Nb3Pt is metallic, so its band gap is 0 eV.

UPt2 has a band gap of 0 eV. It is a metal.